Task: give the experimental result for PbF2 (Fm-3m, fluorite, 300 K).
Answer: heat capacity 74.28 J/(mol K)

Q: What heat capacity has been measured for Os (mean over range, 273 to 373 K)?
A: 24.7 J/(mol K).

Q: What heat capacity has been measured for InAs (273 K)?
A: 47.6 J/(mol K).

Task: give the experimental result for SiC (α).
Answer: heat capacity 27.69 J/(mol K)

Q: What heat capacity has been measured for EuS (Fm-3m, cubic)?
A: 50.96 J/(mol K).

Task: give the experimental result for NiI2 (298.15 K).
Answer: heat capacity 77.4 J/(mol K)

Task: give the experimental result for LaBr3 (298 K).
Answer: heat capacity 99.56 J/(mol K)

Task: give the experimental result for SiO2 (α-quartz, 298 K).
Answer: heat capacity 43.8 J/(mol K)